Task: give the experimental result for Pb0.92Mo6S8 (R-3, rhombohedral, shortest intracluster distance, within Mo3 triangle, for Mo-Mo).
Answer: bond length 2.678 Å

Q: What bond length has been measured for Ca2VO4Cl (Pbcm, spodiosite, shortest, Ca(2)-Cl, for Ca-Cl)?
A: 2.837 Å.

Task: give the experimental result for SiO2 (amorphous, fused silica, for Si-O).
Answer: bond length 1.62 Å

Task: give the experimental result for NaN3 (C2/m, α, for N-N).
Answer: bond length 1.167 Å

Q: What bond length has been measured for Fe2SiO4 (Pnma, fayalite (olivine), mean octahedral M-O distance, for Fe-O)?
A: 2.168 Å.

Task: give the experimental result for Ta (for Ta-Ta).
Answer: bond length 2.854 Å

Q: What bond length has been measured for BePd (Pm-3m, CsCl type, for Be-Pd)?
A: 2.44 Å.

Task: give the experimental result for SiO2 (for Si-O).
Answer: bond length 1.62 Å

Q: What bond length has been measured for Fe3O4 (Fd-3m, magnetite, tetrahedral site, for Fe-O)?
A: 1.887 Å.

Task: give the experimental result for La2(SO4)3(H2O)9 (P63/m, La(2)-O(2), nine-coordinate La site, for La-O).
Answer: bond length 2.513 Å

Task: give the experimental result for Cs3Mo2Cl8H (metal-metal bond in Mo2Cl8H ion, for Mo-Mo).
Answer: bond length 2.38 Å

Q: What bond length has been measured for Pr0.7Ca0.3Mn0.95Fe0.05O3 (Pnma, polycrystal, orthorhombic perovskite, mean over octahedron, for Mn-O)?
A: 1.997 Å.

Task: give the experimental result for Sn (four-coordinated (tetrahedral) form, for Sn-Sn).
Answer: bond length 2.81 Å

Task: give the experimental result for SrBe0.75Ge1.25 (P6/mmm, AlB2 type, mixed Be/X site, for Be-Ge).
Answer: bond length 2.36 Å

Task: give the experimental result for In4Se3 (within In3 units, for In-In).
Answer: bond length 2.79 Å

Q: What bond length has been measured for BPS4 (orthorhombic, for B-S)?
A: 1.89 Å.

Task: give the experimental result for LaOCuS (P4/nmm, for Cu-S).
Answer: bond length 2.437 Å

Q: What bond length has been measured for CaCO3 (Pnma, aragonite, shorter of two C-O distances, for C-O)?
A: 1.277 Å.

Q: What bond length has been measured for SmF2 (Fm-3m, fluorite, for Sm-F)?
A: 2.542 Å.

Q: What bond length has been measured for U2Ni2In (P4/mbm, powder, Mo2FeB2 type, shortest U-U distance, for U-U)?
A: 3.58 Å.

Q: What bond length has been measured for Fe0.95Cu0.05NbO4 (P2/c, polycrystal, monoclinic, nominal composition, for Nb-O, 298 K)?
A: 1.87 Å.

Q: What bond length has been measured for C (diamond, deduced from lattice constant, for C-C)?
A: 1.54 Å.

Task: give the experimental result for IrSb3 (Im-3, skutterudite, for Ir-Sb).
Answer: bond length 2.617 Å

Q: What bond length has been measured for Au2Bi (Fd-3m, Cu2Mg type, for Bi-Bi)?
A: 3.45 Å.